compound & method & unit cell \\
\hline
AlMn3C (Pm-3m, cubic antiperovskite) & experiment & a = 3.856 Å \\